{"formula": "P (black, 298 K)", "source": "measured", "heat capacity [J/(mol K)]": 21.2}
{"formula": "ZrO2 (monoclinic, 300 K)", "source": "measured", "heat capacity [J/(mol K)]": 56.13}
{"formula": "NH4Cl (solid, 298 K)", "source": "measured", "heat capacity [J/(mol K)]": 89.29}
{"formula": "Li (300 K)", "source": "measured", "heat capacity [J/(mol K)]": 24.67}
{"formula": "Na (mean over range, 273 to 373 K)", "source": "measured", "heat capacity [J/(mol K)]": 29.9}
{"formula": "Fe (298.15 K)", "source": "measured", "heat capacity [J/(mol K)]": 25.1}
{"formula": "NiS (298 K)", "source": "measured", "heat capacity [J/(mol K)]": 47.11}
{"formula": "Ni (mean over 0 to 100 C, 273 to 373 K)", "source": "measured", "heat capacity [J/(mol K)]": 26.1}
{"formula": "ZnO (291 K)", "source": "measured", "heat capacity [J/(mol K)]": 40.8}
{"formula": "Au (mean over the range, 291 to 373 K)", "source": "measured", "heat capacity [J/(mol K)]": 25.5}
{"formula": "Co3O4 (298.15 K)", "source": "measured", "heat capacity [J/(mol K)]": 123.4}
{"formula": "Au (Fm-3m, fcc)", "source": "measured", "heat capacity [J/(mol K)]": 26.31}